S (along c) | experimental | static permittivity 4.6